composition	density (measured) [g/cm³]
TbB12 (cubic, theoretical density from lattice)	4.54
MgCO3(H2O)5 (lansfordite)	1.692